Experimental results

## LiNbO3 (d31, congruent)
Experimental results
second-harmonic coefficient: -4.35 pm/V

## LiIO3
Experimental results
second-harmonic coefficient: 4.5 pm/V

## LiIO3 (d31)
Experimental results
second-harmonic coefficient: 5.6 pm/V

## Ag3AsS3 (at 10600 nm, d22)
Experimental results
second-harmonic coefficient: 18 pm/V

## AgGaS2 (d36, for mid-infrared use)
Experimental results
second-harmonic coefficient: 12 pm/V

## RbTiOAsO4 (d33, for mid-IR use)
Experimental results
second-harmonic coefficient: 15.8 pm/V

## KIO2F2 (at 1064 nm, d31, sign undetermined, relative to LiIO3 d33)
Experimental results
second-harmonic coefficient: 0.57 pm/V

## LiNbO3 (at 852 nm, d33, doped with 5% MgO)
Experimental results
second-harmonic coefficient: 28.4 pm/V

## LiB3O5 (at 1064 nm, d333)
Experimental results
second-harmonic coefficient: 0.04 pm/V

## LiH2PO3 (at 1064 nm, d24, relative to quartz d11)
Experimental results
second-harmonic coefficient: 0.17 pm/V

## LiB3O5 (at 1064 nm, d31)
Experimental results
second-harmonic coefficient: 0.85 pm/V

## LiTaO3 (at 1064 nm, d31, absolute value)
Experimental results
second-harmonic coefficient: 0.85 pm/V

## KB5O8(H2O)4 (at 434.2 nm, orthorhombic, d32)
Experimental results
second-harmonic coefficient: 0.003 pm/V

## K3Li2Nb5O15 (at 800 nm, d31, nominal composition)
Experimental results
second-harmonic coefficient: 11.8 pm/V

## CdSe (at 1058 nm, hexagonal, d33)
Experimental results
second-harmonic coefficient: 79.6 pm/V

## LiNbO3 (d33)
Experimental results
second-harmonic coefficient: -27.2 pm/V

## RbH2AsO4 (d36 (= d14 = d25))
Experimental results
second-harmonic coefficient: 0.47 pm/V

## Ag3AsS3 (proustite, d22)
Experimental results
second-harmonic coefficient: 22 pm/V

## Ag3AsS3 (d31)
Experimental results
second-harmonic coefficient: 10.4 pm/V

## YCa4O(BO3)3 (d13)
Experimental results
second-harmonic coefficient: -0.73 pm/V

## BaTiO3 (at 1058 nm, tetragonal, d31)
Experimental results
second-harmonic coefficient: -15.2 pm/V

## LiH2PO3 (at 1064 nm, d32, relative to quartz d11)
Experimental results
second-harmonic coefficient: 0.16 pm/V

## Li2B4O7 (at 1064.2 nm, d31, absolute value)
Experimental results
second-harmonic coefficient: 0.12 pm/V

## Ag3AsS3 (proustite, d31)
Experimental results
second-harmonic coefficient: 15 pm/V

## CdSiP2 (d36, for mid-infrared use)
Experimental results
second-harmonic coefficient: 84.5 pm/V

## CdSe (at 1060 nm, d33, relative to CdS d33)
Experimental results
second-harmonic coefficient: 66.9 pm/V

## PbTiO3 (at 1064 nm, tetragonal, class 4mm, d33)
Experimental results
second-harmonic coefficient: 7.5 pm/V

## LiNbO3 (at 1064 nm, d31)
Experimental results
second-harmonic coefficient: -4.8 pm/V

## ZnO (at 1060 nm, d31 (zxx))
Experimental results
second-harmonic coefficient: 2.1 pm/V

## Ag3AsS3 (at 10600 nm, proustite, d15, magnitude, sign given as ±)
Experimental results
second-harmonic coefficient: 11.3 pm/V

## Gd2(MoO4)3 (at 1064 nm, orthorhombic, class mm2, d31)
Experimental results
second-harmonic coefficient: -2.49 pm/V

## KH2PO4 (at 1064 nm, d36, reference standard value, 300 K)
Experimental results
second-harmonic coefficient: 0.39 pm/V